Values from experiment

As measured, Sr (Fm-3m, fcc, annealed, 298 K) is found to have a shear modulus of 6.08 GPa.